Pt0.678Rh0.322 (20 wt% Rh, 273 to 1273 K) | measured | linear thermal expansion coefficient 10.4 10⁻⁶/K
ThO2 (Fm-3m, fluorite, 298 to 2755 K) | measured | linear thermal expansion coefficient 10.9 10⁻⁶/K
Cr0.944Fe0.051Mn0.005 (5.5 wt% Fe, 0.5 wt% Mn, 298 K) | measured | linear thermal expansion coefficient 1 10⁻⁶/K
Mn (α-Mn, 273 to 373 K) | measured | linear thermal expansion coefficient 21.7 10⁻⁶/K
Ru (hexagonal, along c, 323 K) | measured | linear thermal expansion coefficient 8.8 10⁻⁶/K
FeF2 (in the basal plane, 300 K) | measured | linear thermal expansion coefficient 16.8 10⁻⁶/K
Pu (ε, 800 K) | measured | linear thermal expansion coefficient 26 10⁻⁶/K
Mg (polycrystal, 293 to 473 K) | measured | linear thermal expansion coefficient 27 10⁻⁶/K